## V2O5
Measured results
melting point: 679 °C

## CaSiO3 (pseudowollastonite, congruent)
Measured results
melting point: 1544 °C

## Gd3Ga5O12 (garnet, Nd-doped)
Measured results
melting point: 1725 °C

## K2CrO4
Measured results
melting point: 974 °C

## Cu(ClO4)2(H2O)6 (monoclinic)
Measured results
melting point: 82 °C

## Ge (diamond structure)
Measured results
melting point: 938 °C

## PbFe12O19 (incongruent)
Measured results
melting point: 1315 °C

## MgZn (incongruent, peritectic)
Measured results
melting point: 349 °C

## TiN
Measured results
melting point: 2880 °C

## SrLaGa3O7 (gehlenite type, tetragonal, slightly off-stoichiometric Czochralski crystal)
Measured results
melting point: 1760 °C

## KClO3
Measured results
melting point: 368.4 °C

## Bi2Sr2CaCu2O8
Measured results
melting point: 900 °C

## Ce2S3 (cubic)
Measured results
melting point: 1890 °C

## CrSi2 (hexagonal)
Measured results
melting point: 1550 °C

## HfO2 (cubic)
Measured results
melting point: 2840 °C

## ReSi2
Measured results
melting point: 1940 °C

## SnBi4Te7 (trigonal, incongruent)
Measured results
melting point: 590 °C

## Pt0.909Rh0.091
Measured results
melting point: 1825 °C

## Cu (cubic)
Measured results
melting point: 1083.4 °C

## BN
Measured results
melting point: 2730 °C

## Pd2Si
Measured results
melting point: 1400 °C

## Ba3(AsO4)2 (R-3m, trigonal)
Measured results
melting point: 1605 °C

## Am
Measured results
melting point: 1173 °C

## Al2O3 (whisker)
Measured results
melting point: 2082 °C